{"formula": "Pb", "source": "measured", "bulk modulus [GPa]": 40}
{"formula": "TiO2 (ZrO2 type)", "source": "measured", "bulk modulus [GPa]": 290}
{"formula": "TaC (Fm-3m, rock salt, from measured single-crystal elastic constants)", "source": "measured", "bulk modulus [GPa]": 283}
{"formula": "Ti (isothermal)", "source": "measured", "bulk modulus [GPa]": 109.4}
{"formula": "Fe2SiO4", "source": "measured", "bulk modulus [GPa]": 138}
{"formula": "NaBr (Fm-3m, rock salt, from stiffness constants)", "source": "measured", "bulk modulus [GPa]": 19.37}
{"formula": "Sb (isothermal, 298 K)", "source": "measured", "bulk modulus [GPa]": 40.43}
{"formula": "C (graphite, isothermal, 298 K)", "source": "measured", "bulk modulus [GPa]": 33.7}
{"formula": "Al2SiO5 (kyanite, 298 K)", "source": "measured", "bulk modulus [GPa]": 191.3}
{"formula": "Pu (measurement temperature between 1 and 300 K)", "source": "measured", "bulk modulus [GPa]": 54}
{"formula": "Al2O3 (R-3c, ceramic, α, 99.9% pure, grain size 15-45 um)", "source": "measured", "bulk modulus [GPa]": 234}
{"formula": "Cd (polycrystal, 298 K)", "source": "measured", "bulk modulus [GPa]": 54}
{"formula": "Si (isothermal, 298 K)", "source": "measured", "bulk modulus [GPa]": 99.8}
{"formula": "CdTe", "source": "measured", "bulk modulus [GPa]": 42}
{"formula": "Mg1.7Fe0.22H0.16SiO4 (ringwoodite (γ, spinel), adiabatic, hydrous, about 1 wt.% H2O, 298 K)", "source": "measured", "bulk modulus [GPa]": 176}
{"formula": "Cr (polycrystal, 298 K)", "source": "measured", "bulk modulus [GPa]": 162}